Laboratory data

ClF3 (solid) by measurement -> melting point -76.3 °C
AgBr (cubic) by measurement -> melting point 430 °C
BeBr2 by measurement -> melting point 508 °C
KCdI3 (incongruent) by measurement -> melting point 223 °C
Cu2ZnGeSe4 (incongruent) by measurement -> melting point 890 °C
Ti5Si3 (congruent) by measurement -> melting point 2130 °C
Na2CrO4(H2O)10 (congruent, metastable, from solubility curve) by measurement -> melting point 21 °C
CdIn6I20 by measurement -> melting point 420 °C
GaP by measurement -> melting point 1470 °C
ReF6 (body-centred cubic) by measurement -> melting point 18.5 °C
NaTe by measurement -> melting point 377 °C
K2SO4 by measurement -> melting point 1071 °C
BeF2 by measurement -> melting point 548 °C
CdTe (zincblende) by measurement -> melting point 1090 °C
Rb4Cu16I7Cl13 (incongruent) by measurement -> melting point 234 °C
SrHI (P4/nmm, PbFCl type) by measurement -> melting point 710 °C
Mn2Sb by measurement -> melting point 948 °C
Y (β) by measurement -> melting point 1525 °C
MnO (Fm-3m, NaCl type) by measurement -> melting point 1875 °C
SnBr2I2 by measurement -> melting point 50 °C
K3CrCl6 by measurement -> melting point 850 °C
BaBr2 (Pnma, orthorhombic) by measurement -> melting point 850 °C
Gd2O3 by measurement -> melting point 2400 °C
ErCl3 by measurement -> melting point 776 °C
Rb2MnBr4 (congruent) by measurement -> melting point 424 °C
H5IO6 by measurement -> melting point 130 °C
Ru by measurement -> melting point 2330 °C
Ga3Sm5 (incongruent) by measurement -> melting point 970 °C
PbTe (cubic, congruent, from phase diagram) by measurement -> melting point 924 °C
Tl2MoO4 by measurement -> melting point 645 °C
Tl2Se by measurement -> melting point 398 °C
Ce2PbSe4 (congruent) by measurement -> melting point 1100 °C